Task: give the experimental result for Rb6C60 (bcc).
Answer: unit cell a = 11.55 Å

Task: give the experimental result for CaTiO3 (orthorhombic perovskite).
Answer: unit cell a = 5.38 Å, b = 5.44 Å, c = 7.64 Å

Q: What unit cell has been measured for CaSi (CaSi type (Bc), Cmmc setting)?
A: a = 3.9 Å, b = 4.54 Å, c = 10.73 Å.

Q: What unit cell has been measured for Mg2Ni (hexagonal)?
A: a = 5.21 Å, c = 13.25 Å.

Q: What unit cell has been measured for MgY6Si2S14 (hexagonal)?
A: c = 5.62 Å.

Task: give the experimental result for Bi2TeS (ingodite).
Answer: unit cell a = 4.25 Å, c = 23.22 Å

Task: give the experimental result for Rh39Ga29Ge29 (defect silicide type).
Answer: unit cell a = 5.71 Å

Q: What unit cell has been measured for Ni49.0Mn30.9Ga20.1 (NM martensite)?
A: a = 5.47 Å, c = 6.61 Å.